Values from experiment

Al67Cu20Fe7Ru6 (icosahedral quasicrystal, 298 K) | experimental | bulk modulus 87 GPa
C60 (sc, orientationally ordered, recommended value, extrapolated to zero pressure from the high-pressure sc phase, 298 K) | experimental | bulk modulus 9.5 GPa
HoH3 (fcc metal sublattice, high-pressure phase, extrapolated to zero pressure, pressure derivative fixed at 4) | experimental | bulk modulus 90 GPa
Ag (Fm-3m, fcc, adiabatic, 293 K) | experimental | bulk modulus 104 GPa
Ba6Y2Al4O15 (ceramic) | experimental | bulk modulus 89.8 GPa
Cu (zero temperature) | experimental | bulk modulus 142 GPa
RbBr (298 K) | experimental | bulk modulus 12.2 GPa
KBr (Fm-3m, NaCl structure) | experimental | bulk modulus 14.64 GPa
AlSb (F-43m, zincblende) | experimental | bulk modulus 59 GPa
Mg2SiO4 (Pnma, forsterite) | experimental | bulk modulus 128.2 GPa
Co (measurement temperature between 1 and 300 K) | experimental | bulk modulus 191.4 GPa
NaCl0.74Br0.26 (Fm-3m, rock salt, adiabatic, from single-crystal elastic constants, 300 K) | experimental | bulk modulus 23.53 GPa
MgCO3 (R-3c, magnesite, K0' = 4) | experimental | bulk modulus 111 GPa
CoO (polycrystal, cubic, isotropic average from single-crystal data, 293 K) | experimental | bulk modulus 185 GPa
C60 (3D polymer, high-pressure phase formed from 2D tetragonal polymer) | experimental | bulk modulus 407 GPa
Cs (Im-3m, bcc) | experimental | bulk modulus 2.03 GPa
Ca | experimental | bulk modulus 18.26 GPa
BaSO4 (barite, adiabatic, isotropic average, 298 K) | experimental | bulk modulus 55 GPa
Pb (298 K) | experimental | bulk modulus 42.7 GPa
Zn (293 K) | experimental | bulk modulus 72 GPa
TeO2 (tetragonal, isothermal, Hill average from single-crystal constants, 293 K) | experimental | bulk modulus 44.45 GPa
CuMoO4 (P-1, powder, α, third-order Birch-Murnaghan fit, B' = 5.1) | experimental | bulk modulus 62 GPa
K (adiabatic, 288 K) | experimental | bulk modulus 3.352 GPa
Al2O3 (ceramic, 99.5% pure, 298 K) | experimental | bulk modulus 228 GPa
CaMg(CO3)2 (R-3, dolomite) | experimental | bulk modulus 94 GPa
SiC | experimental | bulk modulus 224 GPa
Sn | experimental | bulk modulus 54.9 GPa
Al2O3 (R-3c, corundum (α), ruby, 0.05 mol% Cr3+, to 9 GPa, 300 K) | experimental | bulk modulus 254 GPa
Ti0.667Al0.333 (P63/mmc, α2) | experimental | bulk modulus 125 GPa
SmS (black (semiconducting), approximate) | experimental | bulk modulus 47.5 GPa
(Fe0.85Mn0.15)3Al2Si3O12 (Ia-3d, garnet, isothermal, Hill average from single-crystal constants, 298 K) | experimental | bulk modulus 175.41 GPa
Li (Im-3m, bcc, from stiffness constants) | experimental | bulk modulus 12.1 GPa